Values from experiment

In the laboratory, ICl (β) shows a melting point of 13.9 °C.
In the laboratory, ThC1.94 shows a melting point of 2610 °C.
According to lab measurements, Nb2Al has a melting point of 1940 °C.
According to lab measurements, Li2BeF4 has a melting point of 470 °C.
According to lab measurements, CsBr (on heating) has a melting point of 641.3 °C.
In the laboratory, KGd(WO4)2 (monoclinic phase is a low-temperature phase) shows a melting point of 1075 °C.
According to lab measurements, Yb2O3 has a melting point of 2375 °C.
In the laboratory, W5Si3 (I4/mcm, tetragonal) shows a melting point of 2324 °C.
According to lab measurements, Ti3P (incongruent (peritectic)) has a melting point of 1760 °C.
In the laboratory, LaTe (Fm-3m, NaCl type) shows a melting point of 1725 °C.
In the laboratory, Cu2CdSnSe4 (incongruent) shows a melting point of 780 °C.
According to lab measurements, CaCl2(H2O)6 (congruent, metastable, under own vapour pressure) has a melting point of 29.95 °C.
According to lab measurements, CsBr (simple cubic) has a melting point of 636 °C.
According to lab measurements, NiO has a melting point of 1984 °C.
According to lab measurements, Pb3(AsO4)2 has a melting point of 1040 °C.
According to lab measurements, CoO has a melting point of 1800 °C.
In the laboratory, ThNb4O12 shows a melting point of 1388 °C.
According to lab measurements, ZrO2 has a melting point of 2667 °C.
According to lab measurements, K2Se4 has a melting point of 205 °C.
In the laboratory, Ag2Se (high naumannite) shows a melting point of 897 °C.
In the laboratory, MnGeO3 (Pbca, orthopyroxene (enstatite type)) shows a melting point of 1290 °C.
In the laboratory, Cr4Ge3Se12 (monoclinic, incongruent) shows a melting point of 810 °C.
According to lab measurements, Na2CO3 has a melting point of 853 °C.
In the laboratory, NaAlSiO4 (carnegieite, cubic) shows a melting point of 1526 °C.